Values from experiment

| formula | activation energy of diffusion [eV], experimental |
|---|---|
| KI (for Cl, 773 to 923 K) | 1.1 |
| CaF2 (Fm-3m, fluorite type, for F, 623 to 1213 K) | 2 |
| PbTe (for Sb, 773 to 1073 K) | 1.5 |
| Si (intrinsic diffusivity, dilute doping, for P) | 3.7 |